Experiments find that Cu2GeS3 (high-temperature phase) has a microindentation hardness of 4.55 GPa.

Experiments find that SiC (α) has a microindentation hardness of 33.4 GPa.